## Ni2(CO3)(OH)2(H2O) (otwayite, 5 g load)
Lab-measured results
Vickers hardness: 247 kgf/mm²

## Al2O3 (ceramic, 96% purity, density 3.8 g/cc)
Lab-measured results
Vickers hardness: 1430 kgf/mm²

## SnO2 (cassiterite, mean of range 992-1491, natural mineral)
Lab-measured results
Vickers hardness: 1201 kgf/mm²

## NbC (Fm-3m, NaCl type)
Lab-measured results
Vickers hardness: 2400 kgf/mm²

## Nb (polycrystal, arc-cast, loads 100-5000 g)
Lab-measured results
Vickers hardness: 145 kgf/mm²

## Si3N4 (ceramic, HV1, pressureless sintered)
Lab-measured results
Vickers hardness: 1800 kgf/mm²

## TiC (film, approximate, microhardness of coating on cemented carbide, 298 K)
Lab-measured results
Vickers hardness: 3000 kgf/mm²

## FeSi2 (43 g load, grains in multiphase alloy)
Lab-measured results
Vickers hardness: 800 kgf/mm²

## Mo0.817W0.183 (30 wt% W, as cast, 298 K)
Lab-measured results
Vickers hardness: 198 kgf/mm²

## ZrSi2 (orthorhombic, microhardness, 50 g load)
Lab-measured results
Vickers hardness: 1030 kgf/mm²

## Cu5As2 (koutekite)
Lab-measured results
Vickers hardness: 147 kgf/mm²

## Cr3C2 (orthorhombic, 50 g load)
Lab-measured results
Vickers hardness: 1400 kgf/mm²

## TiN1.01 (film, reactively sputtered, 50 gf load, 298 K)
Lab-measured results
Vickers hardness: 3400 kgf/mm²

## TaC (cubic)
Lab-measured results
Vickers hardness: 1790 kgf/mm²

## Ni (polycrystal, annealed bulk)
Lab-measured results
Vickers hardness: 80 kgf/mm²

## Ta (polycrystal, arc-melted, as cast, 293 K)
Lab-measured results
Vickers hardness: 89 kgf/mm²

## VC (load 0.05 kgf)
Lab-measured results
Vickers hardness: 2944 kgf/mm²

## Ag
Lab-measured results
Vickers hardness: 27 kgf/mm²

## MnS (Fm-3m, NaCl type)
Lab-measured results
Vickers hardness: 140 kgf/mm²

## Mg2Al4Si5O18 (cordierite)
Lab-measured results
Vickers hardness: 835.6 kgf/mm²

## Eu (10 kg load)
Lab-measured results
Vickers hardness: 17 kgf/mm²

## Pd77.5Cu6Si16.5 (amorphous)
Lab-measured results
Vickers hardness: 500 kgf/mm²

## Tm (polycrystal, approximate, evaluated value, 298 K)
Lab-measured results
Vickers hardness: 65 kgf/mm²

## Ni51W31.6B17.4 (amorphous, metallic glass, 100 um thick as-cast)
Lab-measured results
Vickers hardness: 1265 kgf/mm²